Laboratory data

formula	work of adhesion (experimental) [J/m²]
Cu (liquid metal, 200 K above melting, no ultrasound, with Sn0.784Pb0.216)	0.888